Laboratory data

According to lab measurements, Ce (γ (fcc), 297 K) has a linear thermal expansion coefficient of 6.3 10⁻⁶/K.
In the laboratory, LiCl (crystallites supported on Dy2O3/MgO catalyst, from shift of d-values below melting) shows a linear thermal expansion coefficient of 44.8 10⁻⁶/K.
In the laboratory, SiO2 (amorphous, fused silica, 350 K) shows a linear thermal expansion coefficient of 0.56 10⁻⁶/K.
In the laboratory, Ni12P5 (293 to 1073 K) shows a linear thermal expansion coefficient of 14.05 10⁻⁶/K.
In the laboratory, SiO2 (α-cristobalite, mean over range including the alpha-beta transition, 293 to 873 K) shows a linear thermal expansion coefficient of 27.1 10⁻⁶/K.
In the laboratory, TiB2 (hexagonal) shows a linear thermal expansion coefficient of 8 10⁻⁶/K.
According to lab measurements, TiO2 (P42/mnm, rutile) has a linear thermal expansion coefficient of 7.8 10⁻⁶/K.
According to lab measurements, Al2O3 (ceramic, α, 99.5% Al2O3 ceramic, 294 to 1073 K) has a linear thermal expansion coefficient of 7.6 10⁻⁶/K.
According to lab measurements, YB6 (true coefficient, from linear fit in T over 273-973 K, 293 K) has a linear thermal expansion coefficient of 5.91 10⁻⁶/K.
According to lab measurements, CaSiO3 (amorphous) has a linear thermal expansion coefficient of 10.5 10⁻⁶/K.
In the laboratory, KCl (293 to 333 K) shows a linear thermal expansion coefficient of 36 10⁻⁶/K.
According to lab measurements, MgAg (800 K) has a linear thermal expansion coefficient of 24.8 10⁻⁶/K.
According to lab measurements, Rh (293 K) has a linear thermal expansion coefficient of 8.49 10⁻⁶/K.
In the laboratory, Pr2Ni0.8Cu0.2O4 (ceramic, apparent average in air, oxygen-nonstoichiometric, 1030 to 1150 K) shows a linear thermal expansion coefficient of 17.5 10⁻⁶/K.
According to lab measurements, Zr0.92Y0.16O2.08 (8 mol% Y2O3-stabilised zirconia) has a linear thermal expansion coefficient of 10.3 10⁻⁶/K.
According to lab measurements, TiB2 (293 to 2753 K) has a linear thermal expansion coefficient of 8.64 10⁻⁶/K.
According to lab measurements, Ba0.5Sr0.5NdCo1.75Mn0.25O6 (double perovskite, oxygen-deficient (O6-delta), wide-range average, may include chemical expansion, 298 to 1173 K) has a linear thermal expansion coefficient of 16.4 10⁻⁶/K.
According to lab measurements, UN (298 K) has a linear thermal expansion coefficient of 7.52 10⁻⁶/K.
In the laboratory, SrO (ceramic) shows a linear thermal expansion coefficient of 14 10⁻⁶/K.
In the laboratory, Rh (semi-fused, 313 K) shows a linear thermal expansion coefficient of 8.5 10⁻⁶/K.
According to lab measurements, CsI (powder, 295 to 309 K) has a linear thermal expansion coefficient of 48.6 10⁻⁶/K.
According to lab measurements, YPO4 (I41/amd, zircon, along a, 293 to 1293 K) has a linear thermal expansion coefficient of 5.4 10⁻⁶/K.
According to lab measurements, Ca3Al2O6 (cubic) has a linear thermal expansion coefficient of 10.2 10⁻⁶/K.
In the laboratory, LiBr (123 K) shows a linear thermal expansion coefficient of 36.8 10⁻⁶/K.
According to lab measurements, As2S3 (amorphous) has a linear thermal expansion coefficient of 23.5 10⁻⁶/K.
According to lab measurements, SiO2 (tridymite, 1173 to 1773 K) has a linear thermal expansion coefficient of -4.3 10⁻⁶/K.
According to lab measurements, Ta2N (approximate value, 294 to 1270 K) has a linear thermal expansion coefficient of 5.2 10⁻⁶/K.
According to lab measurements, Pu (β, 406 to 470 K) has a linear thermal expansion coefficient of 33.86 10⁻⁶/K.
According to lab measurements, Pu (α, within the phase's stability range) has a linear thermal expansion coefficient of 48 10⁻⁶/K.
According to lab measurements, Cs (bcc, mean value, mostly over 0-100 C) has a linear thermal expansion coefficient of 97 10⁻⁶/K.
According to lab measurements, Pb (273 to 373 K) has a linear thermal expansion coefficient of 28.7 10⁻⁶/K.
According to lab measurements, Zn (in the basal plane, 270 K) has a linear thermal expansion coefficient of 12.3 10⁻⁶/K.